| composition | melting point [°C], measured |
|---|---|
| BaAl2Si2O8 (celsian, monoclinic, onset of melting) | 1725 |
| CdGeAs2 (or peritectic or liquidus temperature) | 668 |
| Ne (solid) | -248.7 |
| TlPb2Cl5 | 420 |
| Cr2B | 1830 |
| Ag9As (huntilite, incongruent) | 595 |
| K2ZrF6 (melts with decomposition) | 600 |
| YSi | 1870 |
| HgIn2Se4 (incongruent, peritectic) | 830 |
| SmF3 | 1305 |
| K3Bi | 675 |
| Lu3Al5O12 (garnet, solidification point) | 2010 |
| KIO3 (partially decomposes) | 560 |
| Na6Pb3(PS4)4 (β (cubic), approximate) | 580 |
| TlCdCl3 (congruent) | 434 |
| MgO (cubic) | 2852 |
| CaFe4O7 (C2) | 1205 |
| GeOCl2 | -56 |
| CdCe2S4 (I-43d, Th3P4 type) | 1630 |
| BaS3 (P-421m, tetragonal) | 554 |
| Sb (metallic, hexagonal) | 630 |
| WOCl4 | 209.5 |
| VN (cubic) | 2360 |
| Y2Mo3O12 | 1310 |